By experiment, one obtains for Al2O3 (ceramic, 99.9% pure, MgO-doped, <0.1% porosity) a linear thermal expansion coefficient of 8 10⁻⁶/K.